Laboratory data

Measurements on Pb0.18Bi0.82 (metastable intermediate phase, transformation at 195 K) yield a superconducting temperature of 4.9 K.